Values from experiment

| formula | bond length [Å], measured |
|---|---|
| GaSb (zinc blende, for Ga-Sb) | 2.65 |
| CdSiAs2 (I-42d, chalcopyrite, for Si-As) | 2.33 |
| InGaZnO4 (powder, for In-O) | 2.18 |
| Mo6S6Br2 (Chevrel phase, rhombohedral, between clusters, for Mo-S) | 2.485 |